## GaAs
Experimental results
valence band width: 12.9 eV

## Si (Gamma1 to valence band top)
Experimental results
valence band width: 12.4 eV

## Be
Experimental results
valence band width: 11.9 eV

## InSb (Γ1v to valence band maximum)
Experimental results
valence band width: 11.7 eV

## Be (occupied bandwidth (Fermi energy))
Experimental results
valence band width: 11.1 eV

## Cs11O3Cs10 (occupied conduction band, band bottom to Fermi level, 100 K)
Experimental results
valence band width: 1.25 eV

## InAs (F-43m, zincblende, valence band top to lowest valence level at zone centre)
Experimental results
valence band width: 12.3 eV

## MgO
Experimental results
valence band width: 4.8 eV

## LiF (valence p band)
Experimental results
valence band width: 4.6 eV

## Si (Gamma1 to valence band top)
Experimental results
valence band width: 12.5 eV

## InSb (F-43m, zincblende, valence band top to lowest s-like Gamma6 state)
Experimental results
valence band width: 11.7 eV

## LiF (valence p band)
Experimental results
valence band width: 6.1 eV

## ZrS3 (upper p-like valence band only)
Experimental results
valence band width: 6.5 eV

## Xe (Fm-3m, fcc)
Experimental results
valence band width: 3 eV

## Si
Experimental results
valence band width: 12.5 eV

## ZnSe (F-43m, zincblende, valence band maximum to lowest valence band bottom at zone centre)
Experimental results
valence band width: 15.2 eV

## GaP (F-43m, zincblende, bottom edge of valence-band spectrum, uncorrected for broadening)
Experimental results
valence band width: 12.3 eV

## InSb (Γ1 valence band bottom to valence band top)
Experimental results
valence band width: 11.2 eV

## In2O3 (film)
Experimental results
valence band width: 6 eV

## Mo48Ru32B20 (amorphous, full width at half maximum, not total width)
Experimental results
valence band width: 5.4 eV